Measured properties

Q: What refractive index has been measured for CaF2 (Fm-3m, at 1571.5 nm, fluorite, in air)?
A: 1.426.

Q: What refractive index has been measured for Cr (at 436 nm)?
A: 1.79.

Task: give the experimental result for Ta2O5 (amorphous, film, at 500 nm, ion-beam sputtered, annealed at 600 C).
Answer: refractive index 2.108

Q: What refractive index has been measured for SiO2 (at 193 nm, quartz, along c, 291 K)?
A: 1.6734.

Task: give the experimental result for K2MnF5 (at 589 nm, greatest principal value).
Answer: refractive index 1.449

Task: give the experimental result for SbF3 (at 589 nm, least principal value).
Answer: refractive index 1.574

Q: What refractive index has been measured for BN (hexagonal, about 540-590 nm where possible, along c)?
A: 1.66.

Q: What refractive index has been measured for Na2GeO3 (at 589 nm, orthorhombic, single value)?
A: 1.59.

Q: What refractive index has been measured for SrCe(CO3)2(OH)(H2O) (Pnma, at 589 nm, ancylite, middle principal value)?
A: 1.7.

Task: give the experimental result for Na6Mg(SO4)4 (P21/c, at 589 nm, vanthoffite, greatest principal value).
Answer: refractive index 1.489

Q: What refractive index has been measured for RbCa(VO3)3(H2O)5 (at 589 nm, orthorhombic, greatest principal value)?
A: 1.84.

Q: What refractive index has been measured for MgF2 (polycrystal, near infrared transmission peak)?
A: 1.3.

Task: give the experimental result for CeCO3F (at 589 nm, bastnaesite, natural mineral, Ce partly replaced by other rare earths, along c).
Answer: refractive index 1.8253

Q: What refractive index has been measured for Sr2AlCO3F5 (at 589 nm, stenonite, greatest principal value)?
A: 1.538.

Q: What refractive index has been measured for RbIn(SO4)2(H2O)12 (at 431 nm, alum, relative to air, 276 to 286 K)?
A: 1.474.

Q: What refractive index has been measured for Y0.74Nb0.26O1.76 (ceramic, at 587.6 nm)?
A: 2.1.